GdFe4Al8 (I4/mmm, ThMn12 type, for Gd) | experimental | quadrupole splitting 0.85 mm/s
Al2O3 (corundum, Fe3+ dopant in Al2O3, for Fe) | experimental | quadrupole splitting 0.5 mm/s